Reported measurements

composition & method & magnetic order \\
\hline
LuCu3Fe4O12 (perovskite) & experiment & ferrimagnetic \\
NdRu2Ge2 (I4/mmm, ThCr2Si2 type, low temperature; sine-modulated above 10 K) & experiment & ferromagnetic \\
GdVO4 & experiment & antiferromagnetic \\
NdFe4As12 (filled skutterudite) & experiment & ferromagnetic \\
Pr0.5Ca0.5MnO3 (charge-ordered) & experiment & antiferromagnetic \\
DyNiSi2 (Cmcm, CeNiSi2 type) & experiment & antiferromagnetic \\
Mn3B2O6 (Pnnm, orthorhombic) & experiment & antiferromagnetic \\
Tb2ZrS5 (powder) & experiment & antiferromagnetic \\
UAs (NaCl type, type IA below 63 K) & experiment & antiferromagnetic \\
FeRh (77 K) & experiment & antiferromagnetic \\
EuCu2P2 (I4/mmm, ThCr2Si2 type, about 13% Cu-deficient sample, for Eu) & experiment & ferromagnetic \\
K2FeF4 (I4/mmm, K2NiF4 type) & experiment & antiferromagnetic \\
PuSb (antiferromagnetic between about 70 and 90 K) & experiment & ferromagnetic \\
ErRh4B4 (Er moments, below 1 K) & experiment & ferromagnetic \\
RbFeF4 & experiment & antiferromagnetic \\
BiFeO3 (G-type with spiral spin arrangement, about 62 nm wavelength) & experiment & antiferromagnetic \\
VSe (distorted NiAs type) & experiment & antiferromagnetic \\
BaFe1.85Mn0.15As2 (stripe order) & experiment & antiferromagnetic \\
Fe0.25TaS2 & experiment & ferromagnetic \\
NdNi2Fe2B (as-cast, 1/4/1 phase as majority constituent) & experiment & ferromagnetic \\
Na5V3F14 (chiolite) & experiment & ferrimagnetic \\
Ti9Fe2Ru18B8 & experiment & ferromagnetic \\
Nd1.143Fe4B4 & experiment & ferromagnetic \\
Fe86B14 (amorphous) & experiment & ferromagnetic \\